What is the band gap of Nb3Si? It has none, as it is a metal.

For strontium iron niobate (Sr2FeNbO6), the band gap is 2.06 eV.

Nb2PdS5 has no band gap: it is a metal.

Nb5Ga3 has no band gap: it is a metal.